Experiment gives C (Fd-3m, diamond, indirect, 0 K) a band gap of 5.4 eV.
Experiment gives CdTeO3 (direct) a band gap of 3.9 eV.
Experiments find that InAs (F-43m, zincblende, direct, low temperature) has a band gap of 0.4 eV.
Experiments find that TiO2 (Pbca, brookite) has a band gap of 3.1 eV.